Values from experiment

compound	density (lab-measured) [g/cm³]
CdSnAs2 (chalcopyrite)	5.716
Ca5(PO4)3F (fluorapatite, natural mineral, colorless, Sweden)	3.27
Fe2MgTi3O10 (kennedyite)	4.07
Na2HPO4(H2O)12 (monoclinic)	1.52
MgSn(OH)6 (Pn-3, schoenfliesite, X-ray density)	3.483
AgSbS2 (C2/c, miargyrite)	5.2
CaFeSi2O6 (C2/c, hedenbergite)	3.62
Fe0.6Co0.4 (bcc)	8.1
H2O (I41/amd, ice VIII, data reduced to 1 atm, 110 K)	1.49
LiReO4	4.61
Cs (at STP)	1.873
UGeS (tetragonal, X-ray density)	9.43
Be3Al2Si6O18 (beryl, aquamarine)	2.69
Na2S2O3(H2O)5 (298 K)	1.75
AgReO4	6.96
Sr(NO3)2(H2O)4 (monoclinic, listed as specific gravity)	2.2
Al2SiO5 (Pnma, sillimanite, from X-ray cell)	3.2386
CrCoNi (polycrystal, fcc)	8.295
Fe4(PO4)3(OH)3(H2O)5 (tinticite, calculated from X-ray cell)	2.97
Sm (R-3m, Sm type, rhombohedral (hexagonal axes), observed density)	7.53
Na2MnB3P2O11(OH)(H2O)0.67 (hexagonal, calculated from X-ray cell)	2.67
Fe0.942Si0.058 (3 wt% Si, grain-oriented)	7.67
ScCl3 (R-3, D0_5)	2.38
Na2Cr2O7(H2O)2 (P21/m)	2.34